Laboratory data

- Cs: work function (lab-measured) 1.9 eV
- Si: work function (lab-measured) 4.8 eV
- Ag: work function (lab-measured) 4.8 eV
- Ti: work function (lab-measured) 4.2 eV
- Y (P63/mmc, hcp): work function (lab-measured) 3.1 eV
- Nd2S3 (1700 K): work function (lab-measured) 3.9 eV
- Au (approximate, single charged micrograin): work function (lab-measured) 5.2 eV
- Fe: work function (lab-measured) 4.8 eV